Experiment gives K2Ti6O13 (whiskers) a linear thermal expansion coefficient of 6.8 10⁻⁶/K.

Experiment gives U (α, along b) a linear thermal expansion coefficient of 0.65 10⁻⁶/K.

Experiments find that Mo (bcc, 293 to 1273 K) has a linear thermal expansion coefficient of 5.8 10⁻⁶/K.

Experiment gives C (Fd-3m, film, diamond, polycrystalline film, low non-diamond carbon, 1023 K) a linear thermal expansion coefficient of 4.45 10⁻⁶/K.

Experiment gives Al (polycrystal, interconnect wire) a linear thermal expansion coefficient of 24 10⁻⁶/K.

Experiment gives Al (fcc, 298 K) a linear thermal expansion coefficient of 23 10⁻⁶/K.

Experiments find that Ho2O3 (approximate, one value for several rare-earth oxides, 298 to 933 K) has a linear thermal expansion coefficient of 8.1 10⁻⁶/K.

Experiment gives Y2O3 (ceramic, 298 to 773 K) a linear thermal expansion coefficient of 7.6 10⁻⁶/K.

Experiment gives SiC (F-43m, β) a linear thermal expansion coefficient of 4.7 10⁻⁶/K.

Experiment gives BaB2O4 (β, in the basal plane, 298 to 1173 K) a linear thermal expansion coefficient of 4 10⁻⁶/K.

Experiment gives Mn3GaN (Pm-3m, perovskite, mean, paramagnetic state above the transition) a linear thermal expansion coefficient of 17.5 10⁻⁶/K.

Experiments find that Fe3C (cementite, mean coefficient) has a linear thermal expansion coefficient of 12.5 10⁻⁶/K.